## NiO (bunsenite)
Experimental results
magnetic order: antiferromagnetic

## V2O3 (monoclinic, insulating phase below about 155 K)
Experimental results
magnetic order: antiferromagnetic

## SrRuO3
Experimental results
magnetic order: ferromagnetic

## TbBi (Fm-3m, NaCl type, type II)
Experimental results
magnetic order: antiferromagnetic

## Fe2O3 (hematite (α), with weak parasitic ferromagnetism)
Experimental results
magnetic order: antiferromagnetic

## MnSeO4 (CuSO4 type)
Experimental results
magnetic order: antiferromagnetic

## NdRu2Ge2 (I4/mmm, ThCr2Si2 type, low temperature; sine-modulated above 10 K)
Experimental results
magnetic order: ferromagnetic

## CrF2 (monoclinic)
Experimental results
magnetic order: antiferromagnetic

## IrRb2Cl6
Experimental results
magnetic order: antiferromagnetic

## ErFeO3 (Pnma, orthorhombic perovskite, with weak ferromagnetism)
Experimental results
magnetic order: antiferromagnetic

## Ga0.963Mn0.037As (film, as-grown, p-type, not deuterated, 20 K)
Experimental results
magnetic order: ferromagnetic

## CsMnCl3(H2O)2 (orthorhombic)
Experimental results
magnetic order: antiferromagnetic